Values from experiment

HoRu3B2 (P6/mmm, hexagonal CeCo3B2 type) by measurement -> unit cell c = 3.02 Å
LiBa2N (P42/nmc, 293 K) by measurement -> unit cell a = 7.98 Å, c = 14.26 Å
NH4H2AsO4 (I-42d, tetragonal KDP type, 298 K) by measurement -> unit cell a = 7.7 Å, c = 7.73 Å
V0.1Nb0.9C by measurement -> unit cell a = 4.43 Å
Ta5Si3 (T1, tetragonal) by measurement -> unit cell a = 9.88 Å
CuCd2GaSe4 (cubic) by measurement -> unit cell a = 5.8 Å
Pd2Hg5 (tP14) by measurement -> unit cell a = 9.46 Å, c = 3.03 Å
BeO (P63mc, wurtzite, 298 K) by measurement -> unit cell a = 2.7 Å, c = 4.38 Å
RbHf2(PO4)3 (hexagonal axes) by measurement -> unit cell a = 8.63 Å, c = 24.34 Å
Tl2CaBa2Cu2O8 (powder, 2122, orthorhombic cell, oxygen content nominal, 8+delta) by measurement -> unit cell a = 5.48 Å, b = 5.49 Å
DyBa2Cu3O6.12 (P4/mmm, tetragonal, 10 K) by measurement -> unit cell a = 3.86 Å, c = 11.8 Å
SrPd2Sb2 (P4/nmm, polycrystal, CaBe2Ge2 type, high-Tc (1.9 K) superconducting phase, minor impurity phase present, along c, 298 K) by measurement -> unit cell c = 10.67 Å
La (Fm-3m, powder, fcc, minority phase in V-Fe-Ti-Cr-La alloy, 2 at% La, 298 K) by measurement -> unit cell a = 5.29 Å
Cu3.11Hg0.89 (P63/mmc, Ni3Sn type, 295 K) by measurement -> unit cell a = 5.41 Å, c = 4.39 Å
Li2TiO3 (ceramic, β, biphasic sample, nominal 20 mol% Li2TiO3 in Li4SiO4) by measurement -> unit cell a = 5.07 Å, b = 8.77 Å, c = 9.74 Å
Na3Fe(SO4)3(H2O)3 (P-3, ferrinatrite) by measurement -> unit cell a = 15.57 Å, c = 8.69 Å